Experiments find that Ba(H2PO4)2 has a density of 2.87 g/cm³.

Experiments find that Cu2SiS3 (hexagonal, high-temperature modification, from X-ray cell) has a density of 3.89 g/cm³.

Experiments find that Ta (cubic) has a density of 16.6 g/cm³.

Experiments find that LaN (cubic, theoretical density) has a density of 6.85 g/cm³.

Experiments find that LaZn11 (I41/amd, powder, BaCd11 type, X-ray density) has a density of 7.27 g/cm³.

Experiment gives La3Pb0.1Ga1.6Se7 (hexagonal, calculated from X-ray cell) a density of 5.92 g/cm³.

Experiments find that (NH4)2Mg(CrO4)2(H2O)6 (monoclinic) has a density of 1.83 g/cm³.

Experiment gives KClO4 (orthorhombic, 284 K) a density of 2.524 g/cm³.